Experimental results

- La0.24Fe0.76 (amorphous, density assumed from weighted elemental densities, 4.2 K): saturation moment per atom (lab-measured) 1.2 μB
- Fe (extrapolated to 0 K): saturation moment per atom (lab-measured) 2.2 μB
- Y2Fe14B (300 K): saturation moment per atom (lab-measured) 1.5 μB
- Fe (from saturation magnetisation at 0 K, 0 K): saturation moment per atom (lab-measured) 2.2 μB
- La0.85Sr0.15MnO3 (10 K): saturation moment per atom (lab-measured) 0.84 μB
- Zn0.4Fe2.6O4: saturation moment per atom (lab-measured) 0.81 μB
- Sr1.85Pr0.15FeMoO6 (I4/m, polycrystal, tetragonal double perovskite, 5 K): saturation moment per atom (lab-measured) 0.28 μB
- Ni (from saturation magnetisation at 0 K, 0 K): saturation moment per atom (lab-measured) 0.6 μB
- Ba2Zn2Fe12O22 (Y-type hexaferrite): saturation moment per atom (lab-measured) 0.48 μB
- FeH (P63/mmc, ε' (double hcp), approximate, x about 1, 0 K): saturation moment per atom (lab-measured) 1.1 μB
- CuFe2O4 (spinel, 4 K): saturation moment per atom (lab-measured) 0.19 μB
- Pr2Co7Fe10 (77 K): saturation moment per atom (lab-measured) 1.9 μB
- Ce2Fe14BH4.4 (77 K): saturation moment per atom (lab-measured) 1.5 μB
- Co0.881Mn0.119: saturation moment per atom (lab-measured) 1.2 μB
- GdRuSi (powder, 4 K): saturation moment per atom (lab-measured) 2.3 μB
- Fe0.74Al0.26: saturation moment per atom (lab-measured) 1.4 μB
- Fe (Im-3m, film, bcc, 0.56 nm film on V(110), Cr/Au capped, 2 K): saturation moment per atom (lab-measured) 1.1 μB
- TbAl1.60Ni0.40 (4.2 K): saturation moment per atom (lab-measured) 2.1 μB
- Fe0.875Ru0.125: saturation moment per atom (lab-measured) 1.2 μB
- Fe0.848Cr0.152 (disordered alloy): saturation moment per atom (lab-measured) 1.8 μB
- CuCrRhSe4 (Fd-3m, spinel): saturation moment per atom (lab-measured) 0.3 μB
- Eu0.74Nd0.26O0.74N0.26 (Fm-3m, NaCl type, 4.2 K): saturation moment per atom (lab-measured) 2.1 μB
- Ho0.24Y2.76Fe5O12 (spontaneous magnetisation, along [111], 2 K): saturation moment per atom (lab-measured) 0.17 μB
- Li0.5Fe2.5O4 (spinel, extrapolated to 0 K, 0 K): saturation moment per atom (lab-measured) 0.37 μB
- Ni0.75Pt0.25 (extrapolated to 0 K): saturation moment per atom (lab-measured) 0.44 μB
- BaNi0.5Zn0.5Fe17O27 (P63/mmc, W-type hexagonal ferrite, 0 K): saturation moment per atom (lab-measured) 0.64 μB
- Ba2Ni2Fe12O22 (Y-type hexaferrite, 0 K): saturation moment per atom (lab-measured) 0.17 μB
- NdFe10Mo2 (I4/mmm, ThMn12 type, 293 K): saturation moment per atom (lab-measured) 0.97 μB
- Co2FeSi (L2_1): saturation moment per atom (lab-measured) 1.5 μB
- MnCr2O4 (Fd-3m, spinel, net moment below Curie temperature, conical spiral structure): saturation moment per atom (lab-measured) 0.17 μB
- Rh2FeGe (L21 type, tetragonally distorted, in 3 kOe field, may be unsaturated, 77 K): saturation moment per atom (lab-measured) 0.55 μB
- Mn3.1Ga0.9N (Pm-3m, perovskite, 0 K): saturation moment per atom (lab-measured) 0.13 μB